Experimental results

Measurements on NaCl (rock salt, X cut, plate (bulk) velocity, along [100]) yield a longitudinal speed of sound of 4.78 km/s.
Measurements on CdS (piezoelectrically active mode, 300 K) yield a longitudinal speed of sound of 4.5 km/s.
Measurements on HIO3 (α, along [010]) yield a longitudinal speed of sound of 2.89 km/s.
By experiment, one obtains for PbMoO4 (scheelite type) a longitudinal speed of sound of 3.7 km/s.
By experiment, one obtains for Na0.47Ca0.53Al1.53Si2.47O8 (plagioclase, along [110]) a longitudinal speed of sound of 6.98 km/s.
Measurements on Mg1.76Fe0.24SiO4 (Pnma, olivine) yield a longitudinal speed of sound of 8.31 km/s.
By experiment, one obtains for Nd (293 K) a longitudinal speed of sound of 2.751 km/s.
Measurements on Fe (isotropic medium value, 298 K) yield a longitudinal speed of sound of 5.95 km/s.
By experiment, one obtains for CsI (along [100], 298 K) a longitudinal speed of sound of 2.326 km/s.
Measurements on KCl (Fm-3m, sylvite, bulk (plate) velocity, X-cut, along [100]) yield a longitudinal speed of sound of 4.38 km/s.
By experiment, one obtains for Cu (along [111], 293 K) a longitudinal speed of sound of 5.16 km/s.
By experiment, one obtains for TlCdF3 (Pm-3m, perovskite (cubic), Hill average from single-crystal constants, 298 K) a longitudinal speed of sound of 3.508 km/s.
Measurements on Na0.91Ca0.09Al1.09Si2.91O8 (plagioclase, along [110]) yield a longitudinal speed of sound of 6.38 km/s.
Measurements on TeO2 (along [001]) yield a longitudinal speed of sound of 4.2 km/s.
By experiment, one obtains for Fe2GeO4 (Fd-3m, polycrystal, spinel) a longitudinal speed of sound of 7.06 km/s.
Measurements on Mg1.8Fe0.2SiO4 (olivine, isotropic average, from elastic constants, 1000 K) yield a longitudinal speed of sound of 7.97 km/s.